Laboratory data

[experimental] ThO2 (ceramic, pore-free): shear modulus = 101 GPa
[experimental] Ca3Cr2(SiO4)3 (uvarovite garnet): shear modulus = 92 GPa
[experimental] MgO (isotropic average from single-crystal moduli, 300 K): shear modulus = 132 GPa
[experimental] Al (fcc): shear modulus = 26 GPa
[experimental] VSi2: shear modulus = 142 GPa
[experimental] H2O (ice): shear modulus = 3.6 GPa
[experimental] SiC (α): shear modulus = 179 GPa
[experimental] PbS (polycrystal, cubic, 293 K): shear modulus = 33 GPa
[experimental] Ir (averaged experimental value referred to 0 K, 0 K): shear modulus = 227 GPa
[experimental] CaAl2Si2O8 (anorthite, isotropic aggregate value, 298 K): shear modulus = 40 GPa
[experimental] Si: shear modulus = 64 GPa
[experimental] ZnF2: shear modulus = 39 GPa
[experimental] Cs: shear modulus = 0.65 GPa
[experimental] KF: shear modulus = 16 GPa
[experimental] Ag: shear modulus = 25 GPa
[experimental] Ce (Fm-3m, γ, fcc, 298 K): shear modulus = 12 GPa
[experimental] La (dhcp): shear modulus = 15 GPa
[experimental] Fe (bcc): shear modulus = 79 GPa
[experimental] Mo (866 K): shear modulus = 111 GPa
[experimental] CaF2 (Fm-3m, fluorite, Hill average of single-crystal constants, 298 K): shear modulus = 43 GPa
[experimental] Zn (minimum over directions, along 41.8 deg from c): shear modulus = 27 GPa
[experimental] Sn: shear modulus = 16 GPa
[experimental] TiC (polycrystal, cubic, polycrystal average from single-crystal data, 293 K): shear modulus = 182 GPa
[experimental] NaI (polycrystal, cubic, polycrystalline average calculated from single-crystal elastic data, 293 K): shear modulus = 8.5 GPa